Measured properties

| compound | unit cell, measured |
|---|---|
| Ba (Im-3m, bcc) | a = 5 Å |
| La (Fm-3m, β, A1 (fcc), phase stable above 310 C) | a = 5.31 Å |